By experiment, one obtains for K (bcc, for K) an activation energy of diffusion of 9.36 kcal/mol.

By experiment, one obtains for ThO2 (for Th) an activation energy of diffusion of 149.5 kcal/mol.

Measurements on Ni (below 1 at% Mg, for Mg) yield an activation energy of diffusion of 56 kcal/mol.

Measurements on UO2 (for U) yield an activation energy of diffusion of 98.3 kcal/mol.

By experiment, one obtains for Fe (Im-3m, polycrystal, α, paramagnetic, for Co, 1103 to 1161 K) an activation energy of diffusion of 62.3 kcal/mol.

Measurements on Ti (polycrystal, beta, low-energy term of two-exponential fit, for Nb, 1273 to 1873 K) yield an activation energy of diffusion of 39.3 kcal/mol.

By experiment, one obtains for Pt (Fm-3m, fcc, for Pt, 1598 to 1873 K) an activation energy of diffusion of 68 kcal/mol.

Measurements on AgAl11O17 (β-alumina, for Ag, in the basal plane, 473 to 673 K) yield an activation energy of diffusion of 4.05 kcal/mol.

Measurements on Ag0.97Ge0.03 (polycrystal, for Ag, 973 to 1123 K) yield an activation energy of diffusion of 45.3 kcal/mol.

By experiment, one obtains for H2O (ice, approximate value, for H) an activation energy of diffusion of 16 kcal/mol.

By experiment, one obtains for Fe0.8386Cr0.1614 (for Fe, 998 to 1050 K) an activation energy of diffusion of 51.5 kcal/mol.

By experiment, one obtains for Ni (chemical diffusion, 0-9 at% Mo, for Mo, 1273 to 1573 K) an activation energy of diffusion of 64.4 kcal/mol.

By experiment, one obtains for Zr (Im-3m, polycrystal, β, higher-energy term of two listed, for Ce, 1153 to 1873 K) an activation energy of diffusion of 74.1 kcal/mol.

Measurements on Ca0.15Zr0.85O1.85 (15 mol% CaO, for O, 973 to 1373 K) yield an activation energy of diffusion of 28.1 kcal/mol.

By experiment, one obtains for Fe (polycrystal, α, for Mo, 1023 to 1148 K) an activation energy of diffusion of 73 kcal/mol.

Measurements on Mg2SiO4 (for O, 1573 to 1873 K) yield an activation energy of diffusion of 70 kcal/mol.

By experiment, one obtains for Au0.5Ni0.5 (polycrystal, for Ni) an activation energy of diffusion of 44.5 kcal/mol.

By experiment, one obtains for Ti (α, chemical diffusion, for N, 1623 to 1973 K) an activation energy of diffusion of 57 kcal/mol.

Measurements on Be (polycrystal, for Be, 923 to 1473 K) yield an activation energy of diffusion of 38.4 kcal/mol.

Measurements on Hf (chemical diffusion, for O, 773 to 1323 K) yield an activation energy of diffusion of 50.8 kcal/mol.

Measurements on Mo0.85W0.15 (for Mo, 1973 to 2573 K) yield an activation energy of diffusion of 106 kcal/mol.

Measurements on GaSb (F-43m, zinc blende, for Ga, 931 to 973 K) yield an activation energy of diffusion of 72.6 kcal/mol.

By experiment, one obtains for Mg2SiO4 (forsterite, for Mg) an activation energy of diffusion of 106 kcal/mol.

Measurements on Xe (solid, self-diffusion, for Xe) yield an activation energy of diffusion of 7.4 kcal/mol.

Measurements on H2O (ice, self-diffusion, for H2O) yield an activation energy of diffusion of 14.1 kcal/mol.

By experiment, one obtains for Si (Fd-3m, diamond, for Si, 1498 to 1673 K) an activation energy of diffusion of 110 kcal/mol.

By experiment, one obtains for Rh0.6W0.4 (interdiffusion, for Rh, 1573 to 2073 K) an activation energy of diffusion of 41.7 kcal/mol.

Measurements on Ca3Al2(SiO4)3 (Ia-3d, grossular, for O, 673 to 1073 K) yield an activation energy of diffusion of 20 kcal/mol.

By experiment, one obtains for Ag0.5Au0.5 (for Ag, 903 to 1283 K) an activation energy of diffusion of 43.41 kcal/mol.

Measurements on Pu (δ, interdiffusion, 3-9.1 at.% Al, for Al, 623 to 790 K) yield an activation energy of diffusion of 25.5 kcal/mol.

By experiment, one obtains for ZrC (for C, 2073 to 2573 K) an activation energy of diffusion of 91.5 kcal/mol.

Measurements on Zr (α, for Cu, in the basal plane, 888 to 1132 K) yield an activation energy of diffusion of 36.9 kcal/mol.